Experimental results

By experiment, one obtains for TbBr3 (hexagonal) a melting point of 830 °C.

By experiment, one obtains for Mn23C6 (Fm-3m, Cr23C6 type) a melting point of 1010 °C.